Measurements on CdSiP2 (I-42d, chalcopyrite) yield a microindentation hardness of 9.3 GPa.

By experiment, one obtains for ZrB2 (P6/mmm, AlB2 type) a microindentation hardness of 23 GPa.